Experimental results

## CuFeS2 (chalcopyrite, natural mineral, Tintic, from two temperatures, for Ag)
Measured results
activation energy of diffusion: 73 kJ/mol

## Er (for Er, in the basal plane, 1475 to 1684 K)
Measured results
activation energy of diffusion: 302 kJ/mol

## Cu0.735Zn0.265 (for Cu, 1068 to 1163 K)
Measured results
activation energy of diffusion: 186.5 kJ/mol

## Ta (Snoek-type relaxation peak, 0.1% C, for C, 611 K)
Measured results
activation energy of diffusion: 161.1 kJ/mol

## Fe (Im-3m, α (bcc ferrite), approximate value, for Fe)
Measured results
activation energy of diffusion: 250 kJ/mol

## Cr0.143Ni0.857 (polycrystal, for Ni, 1223 to 1473 K)
Measured results
activation energy of diffusion: 289.3 kJ/mol

## Fe (0-20% Mn, for Mn, 1223 to 1723 K)
Measured results
activation energy of diffusion: 276 kJ/mol

## Co (cubic, self-diffusion, for Co)
Measured results
activation energy of diffusion: 280 kJ/mol

## Zr (β, high-energy term of two-exponential fit, for Ce, 1153 to 1873 K)
Measured results
activation energy of diffusion: 310 kJ/mol

## C (P63/mmc, graphite, for C)
Measured results
activation energy of diffusion: 651 kJ/mol

## Hf (for O)
Measured results
activation energy of diffusion: 233.83 kJ/mol

## Be (P63/mmc, hcp, self-diffusion, for Be, in the basal plane)
Measured results
activation energy of diffusion: 157 kJ/mol

## Zn (for In, in the basal plane, 444 to 689 K)
Measured results
activation energy of diffusion: 82.1 kJ/mol

## Ni (polycrystal, for V, 1073 to 1573 K)
Measured results
activation energy of diffusion: 278.4 kJ/mol

## Fe0.547Ni0.453 (polycrystal, for Fe, 1258 to 1578 K)
Measured results
activation energy of diffusion: 301.8 kJ/mol

## Pb (for Pd, 470 to 590 K)
Measured results
activation energy of diffusion: 35.4 kJ/mol

## Fe (α (bcc), for Fe)
Measured results
activation energy of diffusion: 251 kJ/mol

## V (protium, absence of trapping, for H)
Measured results
activation energy of diffusion: 4.3 kJ/mol

## FeS (for Fe, 823 to 1243 K)
Measured results
activation energy of diffusion: 89.2 kJ/mol

## Cr0.2Ni0.8 (polycrystal, for Cr, 1373 to 1543 K)
Measured results
activation energy of diffusion: 283.4 kJ/mol

## Cu0.907Ni0.093 (polycrystal, for Zn, 1068 to 1313 K)
Measured results
activation energy of diffusion: 200.1 kJ/mol

## Pb0.88Sn0.12 (polycrystal, for Ag, 423 to 573 K)
Measured results
activation energy of diffusion: 55 kJ/mol

## Cu (approximate value, high purity, for Cu)
Measured results
activation energy of diffusion: 200 kJ/mol

## Fe (α, paramagnetic Q; ferromagnetic Q(1+0.133s^2), for Cr, 885 to 1174 K)
Measured results
activation energy of diffusion: 267 kJ/mol